formula & method & Schottky barrier for electrons [eV] \\
\hline
Si ((111) face, thin interfacial oxide, electrodeposited Pt, at 10 kHz, with Pt) & experiment & 0.725 \\
GaAs (film, MBE-grown GaAs, with Cu, 298 K) & experiment & 0.935 \\
ZnO ((000-1) face, chemically cleaned, air exposed; ideality factor 1.1, with Ag) & experiment & 0.77 \\
GaAs (n-type, with Co) & experiment & 0.76 \\